Values from experiment

In the laboratory, Al2O3 (ceramic, 1000 g load, 99.5% alumina, >99% dense, microwave-annealed 1400 C, 30 mm tile) shows a Vickers hardness of 12.73 GPa.
According to lab measurements, Nb2AlC (polycrystal, 211 MAX phase, load 10 N, grain size 14 um) has a Vickers hardness of 6.5 GPa.
According to lab measurements, Al2O3 (R-3c, ceramic, α (corundum), 500 g load, >99.9% purity, high density, 298 K) has a Vickers hardness of 19.3 GPa.
In the laboratory, Ge shows a Vickers hardness of 8.5 GPa.
According to lab measurements, WB4 (asymptotic (high-load) hardness) has a Vickers hardness of 31.8 GPa.
According to lab measurements, Ti3SiC2 (polycrystal, asymptotic value at high load) has a Vickers hardness of 3 GPa.
In the laboratory, SiC ((0001) face, α, Meyer hardness, 1.08 HV, load about 2 N) shows a Vickers hardness of 32.4 GPa.
According to lab measurements, Al62Co15Cu20Si3 (decagonal quasicrystal, 298 K) has a Vickers hardness of 9.5 GPa.
According to lab measurements, Ni40Cu5Ti16.5Zr28.5Al10 (amorphous) has a Vickers hardness of 8 GPa.
According to lab measurements, CuAl2 (polycrystal, θ, 49 N load) has a Vickers hardness of 4.26 GPa.
In the laboratory, Al2SiO4F2 (topaz) shows a Vickers hardness of 12.26 GPa.
According to lab measurements, Si2N2O (ceramic, 99% dense, spark plasma sintered, about 5 wt% calcia-alumina additive) has a Vickers hardness of 18.7 GPa.
According to lab measurements, (ZrO2)0.97(Y2O3)0.03 (ceramic, tetragonal, grain size 5 um, 0.13-0.33% porosity, 295 K) has a Vickers hardness of 11.3 GPa.
According to lab measurements, TiN (film, 5 um sputter ion plated coating on tool steel) has a Vickers hardness of 33 GPa.
According to lab measurements, Cr3C2 has a Vickers hardness of 21.07 GPa.
According to lab measurements, Al has a Vickers hardness of 0.167 GPa.
In the laboratory, BeO (ceramic, purity >99.5%) shows a Vickers hardness of 11.76 GPa.
According to lab measurements, CuAl (C2/m) has a Vickers hardness of 6.28 GPa.
According to lab measurements, Ni has a Vickers hardness of 0.64 GPa.
In the laboratory, TiN1.00 (Fm-3m, B1 (NaCl), 300 K) shows a Vickers hardness of 17 GPa.
According to lab measurements, Mg3Si4O10(OH)2 (talc, at 10 um indent diagonal) has a Vickers hardness of 0.02 GPa.
According to lab measurements, Ti2AlC (film, cold-sprayed coating, 1 N load) has a Vickers hardness of 3.68 GPa.
In the laboratory, WC shows a Vickers hardness of 30 GPa.
In the laboratory, Ce shows a Vickers hardness of 0.27 GPa.